- SiC (approximate): breakdown field (experimental) 3 MV/cm
- SiO2 (amorphous, fused quartz, 0.005 cm thick, 293 K): breakdown field (experimental) 6.6 MV/cm
- BeO (ceramic, 0.032 inch thick): breakdown field (experimental) 0.24 MV/cm
- KCl (dc, 0.014 cm thick, 298 K): breakdown field (experimental) 1.11 MV/cm
- Si (Fd-3m, diamond, approximate value, 300 K): breakdown field (experimental) 0.3 MV/cm
- SrTiO3 (0.046 cm thick, 298 K): breakdown field (experimental) 0.41 MV/cm
- SiO2 (amorphous, fused quartz, 298 K): breakdown field (experimental) 0.08 MV/cm
- SiO2 (amorphous, film, approximate; gate oxide thermally grown on 3C-SiC/Si at 1300 °C, dry O2 plus N2O anneal): breakdown field (experimental) 8 MV/cm
- TiO2 (static field, 298 K): breakdown field (experimental) 0.06 MV/cm
- AlN (ceramic): breakdown field (experimental) 0.14 MV/cm
- KCl (mean of 43 specimens, annealed near melting point, 293 K): breakdown field (experimental) 1.01 MV/cm
- Si3N4 (amorphous, film, LPCVD at 900 C): breakdown field (experimental) 10 MV/cm